In the laboratory, K0.54Sn3.54Bi11.46Se21 (monoclinic, calculated from X-ray cell) shows a density of 7.03 g/cm³.

According to lab measurements, BaClF (tetragonal, 291 K) has a density of 4.51 g/cm³.

According to lab measurements, CsFe(SO4)2(H2O)12 has a density of 2.06 g/cm³.

According to lab measurements, MnAl2O4 (Fd-3m, spinel) has a density of 4.03 g/cm³.

According to lab measurements, Ba2Ge2Te5 (orthorhombic) has a density of 5.746 g/cm³.

In the laboratory, K4.5Sn4(OH)0.5(NH3)1.75 (P21/c) shows a density of 3.057 g/cm³.

According to lab measurements, ZrN (cubic, 298 K) has a density of 7.09 g/cm³.

In the laboratory, Al (180 K) shows a density of 2.719 g/cm³.

In the laboratory, TiB (orthorhombic, theoretical (X-ray) density) shows a density of 4.56 g/cm³.

According to lab measurements, Ag3AsS3 (proustite, specific gravity of mineral) has a density of 5.6 g/cm³.

According to lab measurements, Mn (α, complex cubic) has a density of 7.4 g/cm³.

According to lab measurements, Ca6Al2(SO4)3(OH)12(H2O)26 (ettringite, given as specific gravity) has a density of 1.8 g/cm³.

In the laboratory, CaO (298 K) shows a density of 3.33 g/cm³.

According to lab measurements, TaC (cubic) has a density of 14.3 g/cm³.

In the laboratory, K5.69Na0.37Ca1.93Ba0.40Mg0.01Si21.38Al10.55Fe0.02O64(H2O)19.6 (Immm, merlinoite, calculated from X-ray cell, 100 K) shows a density of 2.177 g/cm³.

According to lab measurements, NdB6 (Pm-3m, cubic, CsCl type) has a density of 4.95 g/cm³.

According to lab measurements, Pb5(VO4)3Cl (P63/m, vanadinite) has a density of 6.88 g/cm³.

In the laboratory, Dy (293 K) shows a density of 8.549 g/cm³.

In the laboratory, Ho (P63/mmc, hcp, 293 K) shows a density of 8.8 g/cm³.

In the laboratory, Sb (R-3m, antimony, rhombohedral, calculated from X-ray cell) shows a density of 6.697 g/cm³.

In the laboratory, Cu4Fe5S8 (haycockite, calculated from X-ray cell) shows a density of 4.33 g/cm³.

According to lab measurements, ThSe2.5 (tetragonal) has a density of 8.21 g/cm³.

In the laboratory, CsZnPrTe3 (orthorhombic, calculated from X-ray cell, 153 K) shows a density of 5.379 g/cm³.

In the laboratory, Al2SiO5 (sillimanite, specific gravity of mineral) shows a density of 3.24 g/cm³.